- PbTiO3 (film, sol-gel film on Si substrate, poled, substrate-clamped): piezoelectric coefficient d33 (lab-measured) 40 pC/N
- BaTiO3 (ceramic, typical value, 298 K): piezoelectric coefficient d33 (lab-measured) 160 pC/N
- Bi4Ti2.975W0.025O12.025 (0.2 wt% Cr2O3 added): piezoelectric coefficient d33 (lab-measured) 22 pC/N
- ((K0.49Na0.49Li0.02)(Nb0.72Sb0.03Ta0.25)O3)0.99(CaZrO3)0.01 (ceramic, 001-textured, F001 82%): piezoelectric coefficient d33 (lab-measured) 391 pC/N
- Ba0.95Bi0.025Na0.025TiO3 (ceramic): piezoelectric coefficient d33 (lab-measured) 78 pC/N
- (PbZn0.3333Nb0.6667O3)0.92(PbTiO3)0.08 (rhombohedral, poled along nonpolar <001>, approximate, along [001]): piezoelectric coefficient d33 (lab-measured) 2500 pC/N
- Na0.5Bi2.5Nb2O9 (ceramic, bismuth layer structure (m=2), approximate, stable after annealing up to 700 C, 298 K): piezoelectric coefficient d33 (lab-measured) 11 pC/N
- ZnO (approximate typical value): piezoelectric coefficient d33 (lab-measured) 13 pC/N
- CaBi2Ta2O9 (ceramic, 298 K): piezoelectric coefficient d33 (lab-measured) 5.4 pC/N
- Pb(Mg0.24Nb0.48Ti0.28)O3 (perovskite, 3m, [111]-poled, single-domain, 298 K): piezoelectric coefficient d33 (lab-measured) 97 pC/N
- Bi3.7469Nd0.2498Ti2.99V0.01O12 (ceramic, hot-forged, grain-oriented, poled): piezoelectric coefficient d33 (lab-measured) 29.2 pC/N
- Ba0.94Ca0.06Ti0.9Sn0.1O3 (ceramic, R-O-T phase boundary): piezoelectric coefficient d33 (lab-measured) 600 pC/N
- Bi0.625Sr0.375Fe0.625Ti0.375O3 (response unstable with time): piezoelectric coefficient d33 (lab-measured) 69 pC/N
- (Pb0.994La0.004)(Zr0.95Ti0.05)0.98Nb0.02O3 (ceramic): piezoelectric coefficient d33 (lab-measured) 70 pC/N
- Ba0.95Ca0.05Ti0.92Sn0.08O3 (ceramic, orthorhombic-tetragonal phase boundary, 298 K): piezoelectric coefficient d33 (lab-measured) 568 pC/N
- Ag3AsS3 (proustite): piezoelectric coefficient d33 (lab-measured) 30 pC/N
- Bi0.5Na0.4K0.1TiO3 (ceramic, perovskite, poled): piezoelectric coefficient d33 (lab-measured) 151 pC/N
- K0.44Na0.52Li0.04Nb0.84Ta0.1Sb0.06O3: piezoelectric coefficient d33 (lab-measured) 270 pC/N
- Pb0.92Ba0.08Nb2O6 (ceramic, co-doped with Fe, W, La and Nb, dense): piezoelectric coefficient d33 (lab-measured) 90 pC/N
- Pb(Ni0.22Nb0.44Ti0.34)O3 (relaxor ferroelectric, approximate value): piezoelectric coefficient d33 (lab-measured) 560 pC/N
- BaTiO3 (tetragonal perovskite, single-domain, 298 K): piezoelectric coefficient d33 (lab-measured) 110 pC/N
- Bi0.36Sc0.36Pb0.64Ti0.64O3 (ceramic, perovskite, morphotropic phase boundary): piezoelectric coefficient d33 (lab-measured) 460 pC/N
- Ba0.85Ca0.15Zr0.1Ti0.9O3 (ceramic, perovskite, undoped, highest reported value): piezoelectric coefficient d33 (lab-measured) 620 pC/N
- Na0.425K0.05Bi0.475Ba0.05TiO3 (ceramic, perovskite, near morphotropic phase boundary): piezoelectric coefficient d33 (lab-measured) 148 pC/N
- AlN (film, effective thin-film coefficient d33,f, along c): piezoelectric coefficient d33 (lab-measured) 3.9 pC/N
- Ca0.85Li0.075Ce0.075Bi4Ti4O15 (ceramic, Aurivillius, textured 93%, TGG): piezoelectric coefficient d33 (lab-measured) 30 pC/N
- Ba0.7Bi0.15Na0.15TiO3 (ceramic): piezoelectric coefficient d33 (lab-measured) 26 pC/N
- Li2B4O7 (298 K): piezoelectric coefficient d33 (lab-measured) 19.5 pC/N
- Ba0.98Ca0.02Zr0.02Ti0.98O3 (orthorhombic-tetragonal coexistence, with 0.3 mol% MnO2 added): piezoelectric coefficient d33 (lab-measured) 308 pC/N
- BeO (hexagonal 6mm): piezoelectric coefficient d33 (lab-measured) 0.24 pC/N
- ZnS (hexagonal): piezoelectric coefficient d33 (lab-measured) 3.23 pC/N
- Bi0.75Ba0.25Fe0.75Zr0.025Ti0.225O3 (ceramic): piezoelectric coefficient d33 (lab-measured) 138 pC/N